Experimental results

Q: What piezoelectric coefficient e31 has been measured for ZnO (film, effective thin-film coefficient e31,f, along c)?
A: -1 C/m².

Q: What piezoelectric coefficient e31 has been measured for PbTiO3 (tetragonal)?
A: -0.98 C/m².

Q: What piezoelectric coefficient e31 has been measured for CdS (298 K)?
A: -0.244 C/m².

Task: give the experimental result for GaN.
Answer: piezoelectric coefficient e31 -0.36 C/m²

Q: What piezoelectric coefficient e31 has been measured for Mg0.06Hf0.06Al0.88N (film, magnitude only, effective thin-film value, at 1 kHz)?
A: 1.4 C/m².

Task: give the experimental result for ZnO (wurtzite).
Answer: piezoelectric coefficient e31 -0.57 C/m²

Q: What piezoelectric coefficient e31 has been measured for AlN (film, effective thin-film e31,f; sputtered)?
A: -1.05 C/m².

Q: What piezoelectric coefficient e31 has been measured for PbTiO3 (ceramic, tetragonal, poled ceramic with small amounts of dopants)?
A: 0.46 C/m².

Q: What piezoelectric coefficient e31 has been measured for (Pb0.85Nd0.10)(Ti0.99Mn0.01)O3 (ceramic, poled, 298 K)?
A: 1.8 C/m².

Q: What piezoelectric coefficient e31 has been measured for LiNbO3?
A: 0.328 C/m².

Task: give the experimental result for PbMg0.2233Nb0.4467Ti0.33O3 (film, effective thin-film e31,f; sputtered single-crystal film on MgO).
Answer: piezoelectric coefficient e31 -5 C/m²

Q: What piezoelectric coefficient e31 has been measured for BaTiO3 (ceramic, poled ceramic)?
A: -4.4 C/m².

Task: give the experimental result for Pb(Mg0.2233Nb0.4467Ti0.33)O3 ([001]-poled, multidomain, macroscopic 4mm, 298 K).
Answer: piezoelectric coefficient e31 -3.9 C/m²

Q: What piezoelectric coefficient e31 has been measured for Li2B4O7 (tetragonal (4mm))?
A: 0.29 C/m².

Task: give the experimental result for PbTiO3.
Answer: piezoelectric coefficient e31 2.9 C/m²

Q: What piezoelectric coefficient e31 has been measured for ZnO (hexagonal 6mm)?
A: -0.61 C/m².

Task: give the experimental result for Sr0.5Ba0.5Nb2O6 (tetragonal (4mm)).
Answer: piezoelectric coefficient e31 -1.89 C/m²

Task: give the experimental result for ZnO (Li-doped, high resistivity, 800 C annealed).
Answer: piezoelectric coefficient e31 -0.573 C/m²

Task: give the experimental result for LiNbO3.
Answer: piezoelectric coefficient e31 0.31 C/m²

Task: give the experimental result for PbMg0.2233Nb0.4467Ti0.33O3 (domain-engineered multidomain, (001) cut, macroscopic 4mm, 298 K).
Answer: piezoelectric coefficient e31 -3.9 C/m²

Q: What piezoelectric coefficient e31 has been measured for BaTiO3 (tetragonal, 296 K)?
A: -0.7 C/m².

Q: What piezoelectric coefficient e31 has been measured for CdS (hexagonal, class 6mm)?
A: -0.24 C/m².

Task: give the experimental result for CdS (P63mc, wurtzite, computed from measured d and elastic constants).
Answer: piezoelectric coefficient e31 -0.25 C/m²

Q: What piezoelectric coefficient e31 has been measured for PbZr0.53Ti0.47O3 (film, effective thin-film coefficient e31,f, not bulk e31; (100)-textured)?
A: -12 C/m².

Task: give the experimental result for K0.47Na0.53NbO3 ([001]C-poled).
Answer: piezoelectric coefficient e31 -5.9 C/m²

Task: give the experimental result for ZnO (298 K).
Answer: piezoelectric coefficient e31 -0.61 C/m²

Q: What piezoelectric coefficient e31 has been measured for Ba2NaNb5O15?
A: -0.4 C/m².